Laboratory data

By experiment, one obtains for RbBr (vacancies plus vacancy pairs, for Rb, 798 to 948 K) an activation energy of diffusion of 2 eV.